Measured properties

## Y0.7Gd0.3Ba1.9Sr0.1Cu3O6.60 (ceramic, orthorhombic, sintered in air then oxygen, slow air cooling)
Experimental results
superconducting temperature: 81 K

## YBa2Cu4O8 (nominal, oxygen content at most 8.0)
Experimental results
superconducting temperature: 80 K

## Bi1.7Pb0.3Sr2Ca2Cu3O10
Experimental results
superconducting temperature: 105.5 K

## Tl2Ba2Ca3Cu4O12 (I4/mmm, 2234, body-centered tetragonal)
Experimental results
superconducting temperature: 117 K